Reported measurements

| compound | microindentation hardness [kgf/mm²], experimental |
|---|---|
| Pd0.563Ni0.437 (film, electrodeposited from aminochloride bath, 100 g load) | 334 |
| Ru7B3 | 1131 |
| V3B2 (load 50 g) | 2280 |
| MnSe (Fm-3m, polycrystal, NaCl type) | 94 |
| TiB2 (120 g load) | 3400 |
| Pd (film, electrodeposited from pyrophosphate bath) | 105 |
| TiSi (orthorhombic) | 1039 |
| NbC (50 g load, 293 K) | 2400 |